Values from experiment

By experiment, one obtains for Ti (381 K) a linear thermal expansion coefficient of 8.1 10⁻⁶/K.

Measurements on TiS2 (P-3m1, C6, Ti1+xS2, x near 0, along a, 298 K) yield a linear thermal expansion coefficient of 9.6 10⁻⁶/K.

Measurements on HfC0.97 (83 to 299 K) yield a linear thermal expansion coefficient of 4.1 10⁻⁶/K.

By experiment, one obtains for CaTiO3 (orthorhombic perovskite, average over directions, 293 K) a linear thermal expansion coefficient of 11 10⁻⁶/K.